According to lab measurements, ZrB12 (Fm-3m, UB12 type) has a superconducting temperature of 5.8 K.
In the laboratory, La (hexagonal, zero magnetic field) shows a superconducting temperature of 4.8 K.
In the laboratory, V3Ga0.9Sn0.1 (Pm-3n, A15) shows a superconducting temperature of 10.7 K.
In the laboratory, Ru3Si2Y (LaRu3Si2 type) shows a superconducting temperature of 3.51 K.
In the laboratory, YBa2Cu3O7 (film, thick film on yttria-stabilised zirconia) shows a superconducting temperature of 92 K.
In the laboratory, TiO (Fm-3m, B1 (NaCl), vacancies reduced by treatment at 90 kbar and 1650 C) shows a superconducting temperature of 2.3 K.
According to lab measurements, MgCNi3 (antiperovskite) has a superconducting temperature of 7 K.
In the laboratory, C1.55W0.1Y0.9 (I-43d, D5c) shows a superconducting temperature of 14.8 K.
According to lab measurements, Sn (β) has a superconducting temperature of 3.7 K.
According to lab measurements, Nb3Pb (Pm-3n, A15, highest reported, composition may deviate from 3:1) has a superconducting temperature of 8 K.
According to lab measurements, Nb3Sn (film, sputtered film on sapphire, approximate) has a superconducting temperature of 18.3 K.
According to lab measurements, HgBa2CuO4 (maximum Tc, with excess oxygen x) has a superconducting temperature of 95 K.
In the laboratory, LaSi2 (I41/amd, ThSi2 type (tI12)) shows a superconducting temperature of 2.5 K.
According to lab measurements, PbMo6.4S8 (Chevrel) has a superconducting temperature of 15.2 K.
In the laboratory, Mo2BC (orthorhombic) shows a superconducting temperature of 7.1 K.
According to lab measurements, W4.8Ta0.2SiB2 (I4/mcm, polycrystal, Mo5SiB2 type (T2)) has a superconducting temperature of 6.5 K.
According to lab measurements, TlBa2Ca2Cu3O9 (tetragonal Tl-1223) has a superconducting temperature of 110 K.
According to lab measurements, LaBaCaCu3O7 (polycrystal, La-123, perovskite-related, oxygen content 7+delta) has a superconducting temperature of 80.5 K.
In the laboratory, Bi1.7Pb0.3Sr2Ca2Cu3O10 (Bi-2223) shows a superconducting temperature of 116 K.
In the laboratory, MnU6 (tetragonal) shows a superconducting temperature of 2.32 K.
In the laboratory, SN ((SN)x chains) shows a superconducting temperature of 0.26 K.
According to lab measurements, LaRhSi3 (BaNiSn3 type) has a superconducting temperature of 2.3 K.
According to lab measurements, HgBa2Ca3Cu4O10 (Hg-1234, highest reported, nominal oxygen content) has a superconducting temperature of 127 K.
According to lab measurements, Nb50Mo30Si20 (amorphous) has a superconducting temperature of 5.5 K.
According to lab measurements, TcBe22 has a superconducting temperature of 5.21 K.
According to lab measurements, Cd2Re2O7 has a superconducting temperature of 0.97 K.
In the laboratory, YBa2Cu3O7 (film, 250 nm film on MgO) shows a superconducting temperature of 87 K.
According to lab measurements, HoMo6S8 (Chevrel phase, upper transition, reentrant at lower temperature) has a superconducting temperature of 2.2 K.
According to lab measurements, Nb3Al (Pm-3n, A15, approximate, near-stoichiometric, formed at about 1850 C or higher) has a superconducting temperature of 18.5 K.
According to lab measurements, YBa2Cu3O7 (film, undoped, annealed 870 C 20 h, oxygenated at 500 C) has a superconducting temperature of 92.8 K.
In the laboratory, PrOs4Sb12 (lower of two transitions, attributed to the bulk) shows a superconducting temperature of 1.73 K.
In the laboratory, FeSe0.5Te0.5 (onset) shows a superconducting temperature of 15.2 K.